Measured properties

La80Ga20 (amorphous, liquid-quenched) | experimental | superconducting temperature 3.8 K
Cd | experimental | superconducting temperature 0.52 K